| compound | Vickers hardness [GPa], experimental |
|---|---|
| Si3N4 (Fd-3m, polycrystal, γ (cubic spinel)) | 30 |
| BeO | 13 |
| HoB6 (load 490 mN) | 23 |
| C (amorphous, film, diamond-like carbon, filtered arc, over 90% sp3) | 39 |
| CrN (film, ion-plating sputtered, 5.12 um on tool steel) | 30 |
| C (Fd-3m, diamond) | 90 |
| Bi0.5Sb1.5Te3 (polycrystal, melt spun, plasma activated sintered) | 0.4 |
| Hf | 1.8 |
| Al2O3 (polycrystal) | 14 |
| MgAl2O4 (Fd-3m, polycrystal, spinel, 1 kgf load) | 14 |
| Al2O3 (ceramic, 10 N load, grain size 2.5 um) | 20 |
| Al2O3 (R-3c, ceramic, dense, fine-grained) | 20 |
| Ti2SnC (polycrystal, 211 MAX phase, 10 N load) | 3.5 |
| (ZrO2)0.97(Y2O3)0.03 (ceramic, tetragonal, 10 N load, grain size 0.70 um) | 15 |
| Sc2Ir6B (Fm-3m) | 9.3 |
| BN (F-43m, polycrystal, cubic, nano-twinned bulk, asymptotic value at loads above 3 N) | 108 |
| Fe | 0.61 |
| Ti3AlC2 (polycrystal, 312 MAX phase, 10 N load, 74 um grains) | 2.2 |
| Al2O3 (polycrystal) | 18 |
| Al2O3 (ceramic, 1000 g load, 99.5% alumina, >99% dense, microwave-annealed 1400 C, 40 mm tile) | 15 |
| Mg2Al4Si5O18 (ceramic, cordierite) | 8.8 |
| Nb (298 K) | 1.3 |
| Al2O3 (ceramic, 99.8% dense, submicron grains, MgO sintering aid) | 21 |
| Ni (polycrystal, hot-pressed interlayer between steel and Ni3Al) | 1.4 |